compound & method & density [g/cm³] \\
\hline
Ca2SiO4 (β) & experiment & 3.33 \\